Experimental results

Experiments find that CuAl2 (film, θ, from interdiffusion in Cu-Al thin-film double layers, for Al, 433 to 523 K) has an activation energy of diffusion of 121 kJ/mol.
Experiment gives TiO2 (P42/mnm, rutile, nominally dry, for O) an activation energy of diffusion of 251 kJ/mol.
Experiment gives Pu (δ2, for Pu) an activation energy of diffusion of 110 kJ/mol.
Experiments find that Nb0.10Ti0.90 (polycrystal, for Fe, 1123 to 1573 K) has an activation energy of diffusion of 146.1 kJ/mol.
Experiments find that Ti (alpha, for P, in the basal plane, 973 to 1123 K) has an activation energy of diffusion of 138 kJ/mol.
Experiments find that Y (polycrystal, α, for Ag, 1168 to 1453 K) has an activation energy of diffusion of 77 kJ/mol.
Experiment gives Fe (γ, for Al, 1223 to 1373 K) an activation energy of diffusion of 234 kJ/mol.
Experiments find that Cu (interdiffusion, dilute limit, for Si, 998 to 1173 K) has an activation energy of diffusion of 187 kJ/mol.
Experiments find that Ti (polycrystal, β, for U, 1188 to 1298 K) has an activation energy of diffusion of 138.1 kJ/mol.
Experiment gives Mn0.015Zr0.985 (polycrystal, for Zr, 1173 to 1473 K) an activation energy of diffusion of 121.8 kJ/mol.
Experiments find that Cu (protium, absence of trapping, for H) has an activation energy of diffusion of 38.5 kJ/mol.
Experiments find that Ag2S (α, for Ag, 443 to 693 K) has an activation energy of diffusion of 13.3 kJ/mol.
Experiment gives Er (for Er) an activation energy of diffusion of 302.4 kJ/mol.
Experiments find that Ce (γ (fcc), for Ce, 801 to 965 K) has an activation energy of diffusion of 153.2 kJ/mol.
Experiment gives FeO1.09 (for Fe) an activation energy of diffusion of 116.39 kJ/mol.
Experiments find that Cu (for Mn, 973 to 1348 K) has an activation energy of diffusion of 195.5 kJ/mol.
Experiment gives Fe (Im-3m, α (bcc), for Mo) an activation energy of diffusion of 242 kJ/mol.
Experiment gives Si (for Ge, 1400 to 1700 K) an activation energy of diffusion of 510 kJ/mol.
Experiment gives Cr (for Cr) an activation energy of diffusion of 435 kJ/mol.
Experiment gives Fe0.86V0.14 (polycrystal, for V, 1273 to 1723 K) an activation energy of diffusion of 236.6 kJ/mol.
Experiments find that Nb (for Nb) has an activation energy of diffusion of 397.7 kJ/mol.
Experiments find that Nb0.35U0.65 (polycrystal, for Nb, 1323 to 1493 K) has an activation energy of diffusion of 288.1 kJ/mol.
Experiment gives Fe (α, for N) an activation energy of diffusion of 78 kJ/mol.
Experiment gives Fe (Im-3m, α (bcc), for Mo) an activation energy of diffusion of 283 kJ/mol.
Experiment gives Ge (for Ga, 1000 to 1200 K) an activation energy of diffusion of 320 kJ/mol.
Experiments find that Ag (for Cu, 699 to 897 K) has an activation energy of diffusion of 164.1 kJ/mol.
Experiment gives FeTiO3 (ilmenite, implanted gas, for Ar, 1273 K) an activation energy of diffusion of 92.4 kJ/mol.
Experiment gives Al (polycrystal, for Zn, 714 to 894 K) an activation energy of diffusion of 116.9 kJ/mol.
Experiments find that Cr0.1Ti0.9 (polycrystal, for Cr, 1198 to 1453 K) has an activation energy of diffusion of 168.3 kJ/mol.
Experiments find that Ni0.802Co0.198 (57Co tracer, for Co, 853 to 1253 K) has an activation energy of diffusion of 259.6 kJ/mol.
Experiments find that Al0.945Mg0.055 (polycrystal, for Al, 603 to 733 K) has an activation energy of diffusion of 116 kJ/mol.
Experiments find that Gd (Im-3m, β, for Gd, 1549 to 1581 K) has an activation energy of diffusion of 136.9 kJ/mol.